Reported measurements

Experiment gives Mg (conductivity, free of zinc, 195 K) a resistivity of 3 μΩ cm. Experiment gives Al (Fm-3m, fcc) a resistivity of 2.6 μΩ cm. Experiments find that Cu0.046Ni0.954 (polycrystal, 400 K) has a resistivity of 19 μΩ cm. Experiments find that Cu (monofilament wire) has a resistivity of 1.7 μΩ cm. Experiments find that Ta (Im-3m, bcc, 298 K) has a resistivity of 12 μΩ cm. Experiments find that Ru (P63/mmc, hcp, 273 K) has a resistivity of 7.2 μΩ cm. Experiment gives Pt (conductivity, pure metal, 373 K) a resistivity of 14 μΩ cm. Experiment gives Au0.684Pd0.316 (80 wt% Au, 400 K) a resistivity of 14 μΩ cm.